Experimental results

| formula | bulk modulus [GPa], measured |
|---|---|
| NaAlSi3O8 (albite, literature value used as rock-model input) | 57 |
| LiCl (isothermal, extrapolated to 0 K) | 37 |
| MgF2 (TiO2 type) | 101 |
| GaAs (heavily doped p-type, adiabatic, 300 K) | 75 |
| H2O (ice VIII, extrapolated to zero pressure, same equation of state taken for ice VII and VIII, 265 K) | 21 |
| CsBr | 14 |
| CaB2Si2O8 (danburite, pressure derivative fixed at 4, 298 K) | 114 |
| NaCl (cubic, from single-crystal elastic constants) | 25 |
| (Mg0.2Fe0.8)3Al2Si3O12 (almandite-pyrope, garnet, isothermal, natural sample, pressure derivative fixed at 4.0, 298 K) | 186 |
| NH3 (solid, solid, extrapolated from 3-56 GPa data, 298 K) | 7.6 |
| CaMgSi2O6 (C2/c, diopside, 298 K) | 104 |
| TlCl (Pm-3m, CsCl type, isothermal, 300 K) | 22 |
| Fe40Co40B20 (amorphous, derived from measured elastic constants, 298 K) | 184 |
| LiI (adiabatic, 298 K) | 19 |
| CsI (Pm-3m, CsCl type, adiabatic, from measured single-crystal constants, 298 K) | 13 |
| Fe (Fm-3m, fcc, zero-pressure term of linear pressure fit) | 127 |
| KF (B2, isothermal, high-pressure phase, extrapolated to zero pressure) | 37 |
| Fe0.866Si0.134 (α (bcc), isothermal) | 175 |
| Al (Rydberg-Vinet fit, updated ruby pressure scale, 300 K) | 74 |
| Na (Im-3m, bcc, from stiffness constants) | 6.6 |
| Cr (293 K) | 160 |
| Ar (solid) | 2.7 |
| BaF2 (adiabatic, from single-crystal elastic constants, 298 K) | 58 |
| Al67Ti25Mn8 (Pm-3m, L1_2) | 74 |
| NaCl (from experimental elastic constants) | 25 |
| Al (Fm-3m, fcc) | 72 |
| EuO (Fm-3m) | 107 |
| TiAl (γ) | 111 |
| BaF2 (polycrystal, cubic, isotropic average from single-crystal data, 293 K) | 57 |
| NaF (Fm-3m, NaCl structure, 298 K) | 49 |
| CaSe (Fm-3m, NaCl type, mean cation polyhedral modulus, equals crystal's by symmetry) | 49 |
| CoS2 (cattierite, isothermal, linear P-V fit to 3.6 GPa) | 118 |